composition	diffusion prefactor D0 (measured) [cm²/s]
Ta (for Ta, 1500 to 2400 K)	0.12